Measured properties

Experiment gives Cd4SiS6 (incongruent) a melting point of 1235 °C.